Reported measurements

When SrSO4 (celestine, 293 K) is measured, the elastic constant C22 is 106.1 GPa.